formula, source, unit cell
"Bi2Sr2Ca2Cu3O10 (I4/mmm, Bi-2223)", measured, "a = 3.8 Å, c = 37.1 Å"
"KNa2Al5Mg2B12O18(OH)12(OH)6Cl4(H2O)4 (R-3m, satimolite)", measured, "a = 15.141 Å, c = 14.379 Å"